Reported measurements

[measured] CoF2 (tetragonal): heat of fusion = 59 kJ/mol
[measured] FeCl2 (R-3m): heat of fusion = 43 kJ/mol
[measured] KMg3AlSi3O10F2: heat of fusion = 309 kJ/mol
[measured] K (Im-3m, bcc): heat of fusion = 2.3 kJ/mol
[measured] Mo (bcc): heat of fusion = 37 kJ/mol
[measured] Cu: heat of fusion = 13 kJ/mol
[measured] Mg2Pb (Fm-3m, fluorite): heat of fusion = 39 kJ/mol
[measured] FeS: heat of fusion = 31 kJ/mol
[measured] Ca (solid II): heat of fusion = 8.7 kJ/mol
[measured] Pu (ε): heat of fusion = 2.9 kJ/mol
[measured] Na2Te (Fm-3m, C1 type): heat of fusion = 14 kJ/mol
[measured] NaCN (cubic): heat of fusion = 8.8 kJ/mol
[measured] H2O (ice): heat of fusion = 6 kJ/mol
[measured] HNO3 (solid): heat of fusion = 10 kJ/mol
[measured] H2O (ice, 273 K): heat of fusion = 6 kJ/mol
[measured] MnSi (P213, B20): heat of fusion = 60 kJ/mol
[measured] SO3 (γ (S3O9)): heat of fusion = 9.5 kJ/mol
[measured] Cd: heat of fusion = 6.1 kJ/mol
[measured] TaI5: heat of fusion = 6.7 kJ/mol
[measured] Ge (Fd-3m, diamond): heat of fusion = 34 kJ/mol
[measured] FeBr2: heat of fusion = 50 kJ/mol
[measured] U: heat of fusion = 8.7 kJ/mol
[measured] Bi: heat of fusion = 11 kJ/mol
[measured] AgBr: heat of fusion = 9.2 kJ/mol